Measured properties

| formula | Curie temperature [°C], measured |
|---|---|
| Ni0.3Zn0.7Fe2O4 (ceramic) | 130 |
| Ni0.77Fe0.23 (nominal 78Ni22Fe, taken as weight percent) | 600 |
| CoZn | 195 |
| MgFe2O4 (Fd-3m, powder, spinel) | 300 |
| Ni (polycrystal, annealed, 99.92% Ni) | 358 |
| (SrO)0.9(CaO)0.1(Fe2O3)4.75 (ceramic, sintered in air at 1250 C) | 466 |
| Fe0.748Al0.252 | 500 |
| Mn0.48Zn0.52Fe2O4 (ceramic) | 100 |